Experiment gives CrCl3 (marked uncertain) a melting point of 1423 K.
Experiment gives Al2S3 a melting point of 1373 K.
Experiment gives TiAl (P4/mmm, γ, L1_0, incongruent) a melting point of 1753 K.
Experiment gives NpN a melting point of 3103 K.
Experiments find that Ne (solid) has a melting point of 24.46 K.
Experiment gives Cu (commercial-purity DHP copper) a melting point of 1356 K.
Experiment gives Fe2Ta (P63/mmc, MgZn2 type, congruent) a melting point of 2048 K.
Experiments find that SrLaAlO4 has a melting point of 1923 K.
Experiment gives SbCl3 (Pnma) a melting point of 346 K.
Experiments find that Nb3Al has a melting point of 2393 K.
Experiments find that NaTl (fcc) has a melting point of 578 K.
Experiments find that OsO4 (white) has a melting point of 315.15 K.